| formula | cohesive energy [kJ/mol], lab-measured |
|---|---|
| Pd (standard enthalpy of atomization at 25 C, most stable form, 298 K) | 393 |
| Tc (enthalpy of atomisation at 298.15 K, 298.15 K) | 678 |
| Ir (Fm-3m, fcc, standard enthalpy of atomisation, 298 K) | 665.2 |
| HgS (enthalpy of atomisation at 298.15 K, 298.15 K) | 398.3 |